formula & method & reflectance [%] \\
\hline
Co (at 700 nm) & experiment & 71 \\
HgTe (at 546 nm, coloradoite, in air, natural mineral) & experiment & 36.4 \\